Values from experiment

As measured, Ba4Mn4Fe2(Si2O7)2(SO4)2O2(OH)2 (zinkgruvanite, triclinic) is found to have a unit cell of a = 5.398 Å, b = 7.024 Å, c = 14.811 Å.

As measured, Al4C3 (hexagonal axes) is found to have a unit cell of a = 3.333 Å, c = 25.026 Å.

As measured, La0.9Fe4Sb12 (Im-3, skutterudite) is found to have a unit cell of a = 9.15 Å.

As measured, GdFeAsO (P4/nmm, ZrCuSiAs type) is found to have a unit cell of a = 3.921 Å, c = 8.468 Å.

As2S3 (orpiment, P21/c setting) was studied experimentally, and its unit cell equals a = 4.256 Å, b = 9.577 Å, c = 12.191 Å.

Mn3O4 (tetragonal) was studied experimentally, and its unit cell equals a = 5.762 Å, c = 9.439 Å.

As measured, Ta5Ge3 (I4/mcm, α, tetragonal) is found to have a unit cell of a = 6.6 Å, c = 12.01 Å.

As measured, Sm3S4 (I-43d, Th3P4 type) is found to have a unit cell of a = 8.547 Å.

CuZn3 (film, ε, in cold-sprayed Cu-Zn coating, 450 C air) was studied experimentally, and its unit cell equals a = 2.754 Å, c = 4.296 Å.

NaNH2 (orthorhombic) was studied experimentally, and its unit cell equals a = 8.073 Å, b = 8.964 Å, c = 10.456 Å.

Lu2SnC (P63/mmc, 211 MAX phase) was studied experimentally, and its unit cell equals a = 3.514 Å, c = 15.159 Å.

As measured, MgTiO3 (R-3, powder, geikielite, 673 K) is found to have a unit cell of a = 5.071 Å, c = 13.963 Å.

As measured, Gd2OsB6 (powder, Y2ReB6 type) is found to have a unit cell of a = 9.242 Å, b = 11.591 Å, c = 3.681 Å.

Ni2Pr (Fd-3m, C15 Cu2Mg type) was studied experimentally, and its unit cell equals a = 7.285 Å.

Pb2ZnWO6 (tetragonal) was studied experimentally, and its unit cell equals a = 8.123 Å, c = 7.91 Å.

As measured, La10Co7Ga3 (Y10Co7Ga3 type) is found to have a unit cell of a = 24.5 Å, b = 4.197 Å, c = 10.05 Å.

Sn1.11S (film, herzenbergite, made at 300 C, Pbnm setting) was studied experimentally, and its unit cell equals a = 4.324 Å, b = 11.236 Å, c = 3.986 Å.

As measured, Pu (γ, orthorhombic, 508 K) is found to have a unit cell of a = 3.159 Å, b = 5.768 Å, c = 10.162 Å.

Ti2CdC (P63/mmc, H phase (Cr2AlC type)) was studied experimentally, and its unit cell equals c = 14.41 Å.

YBa2Cu3O7 (nominal O7) was studied experimentally, and its unit cell equals b = 3.877 Å.

As measured, Pb5Sb8S17 (plagionite) is found to have a unit cell of c = 19.983 Å.

BaMnSnS4 (orthorhombic) was studied experimentally, and its unit cell equals a = 21.731 Å.

Tl2Ba2CuO6 (Tl-2201, nominal formula, Tl:Ba:Cu = 0.577:0.67:0.33) was studied experimentally, and its unit cell equals a = 3.869 Å, c = 23.259 Å.

As measured, Be(PO3)2 (II) is found to have a unit cell of a = 6.966 Å, b = 12.875 Å, c = 4.844 Å.